Measurements on Pb yield a vacancy formation energy of 0.58 eV.
By experiment, one obtains for Fe0.5Ni0.5 (same value reported for 50-94% Ni) a vacancy formation energy of 1.8 eV.
By experiment, one obtains for Cd (for Cd) a vacancy formation energy of 0.41 eV.
By experiment, one obtains for Mo (bcc) a vacancy formation energy of 3 eV.
By experiment, one obtains for Ag (fcc, monovacancy, from analysis of self-diffusion data) a vacancy formation energy of 1.1 eV.
Measurements on Au (recommended monovacancy formation enthalpy) yield a vacancy formation energy of 0.92 eV.
By experiment, one obtains for Cu (trapping-rate activation enthalpy, no positron-state correction; disputed, for Cu) a vacancy formation energy of 1.28 eV.
By experiment, one obtains for FeAl (Pm-3m, B2, formation enthalpy) a vacancy formation energy of 0.89 eV.
By experiment, one obtains for Pb a vacancy formation energy of 0.631 eV.
Measurements on Ge (for Ge) yield a vacancy formation energy of 1.9 eV.
By experiment, one obtains for Fe (Im-3m, bcc) a vacancy formation energy of 1.8 eV.
Measurements on Ag (fcc) yield a vacancy formation energy of 1.08 eV.
Measurements on Cd (hexagonal, for Cd) yield a vacancy formation energy of 0.47 eV.
Measurements on W (Im-3m, bcc) yield a vacancy formation energy of 3.67 eV.
By experiment, one obtains for CoSi2 (Fm-3m, C1, thermal vacancies) a vacancy formation energy of 1.1 eV.
Measurements on Ag (for Ag) yield a vacancy formation energy of 1.16 eV.
By experiment, one obtains for U (polycrystal, depleted uranium, fit spanning alpha, beta and gamma phases, 300 to 1270 K) a vacancy formation energy of 1.6 eV.
Measurements on Pb (recommended monovacancy formation enthalpy) yield a vacancy formation energy of 0.5 eV.
By experiment, one obtains for Ni75Al25 (Pm-3m, L1_2, effective formation enthalpy) a vacancy formation energy of 1.82 eV.
Measurements on Al (monovacancy formation enthalpy) yield a vacancy formation energy of 0.66 eV.
Measurements on Cd yield a vacancy formation energy of 0.42 eV.
Measurements on Fe (α) yield a vacancy formation energy of 1.61 eV.
By experiment, one obtains for Sn (monovacancy, trapping model analysis) a vacancy formation energy of 0.51 eV.
By experiment, one obtains for Cd (hexagonal, for Cd) a vacancy formation energy of 0.42 eV.